composition & method & bulk modulus [GPa] \\
\hline
K0.7Na0.3AlSi3O8 (polycrystal, hollandite, isothermal, K' fixed at 4, fit below 16 GPa, 300 K) & experiment & 214 \\
CaMg(CO3)2 (R-3, powder, dolomite, K0' = 4) & experiment & 90.7 \\